Experimental results

| compound | activation energy of diffusion [kcal/mol], experimental |
|---|---|
| Ti (polycrystal, β, first of two listed Arrhenius terms, for Ti, 1173 to 1813 K) | 31.2 |
| Ge (for Ge, 673 to 1173 K) | 68.5 |
| Mg (for Cd, along c, 733 to 898 K) | 33.6 |
| Th0.95U0.05O2 (ceramic, sintered thoria with 5% urania, for Xe, 1713 to 2288 K) | 76 |